Values from experiment

- Cu (isothermal, 80 K): bulk modulus (measured) 141 GPa
- InAs: bulk modulus (measured) 58.4 GPa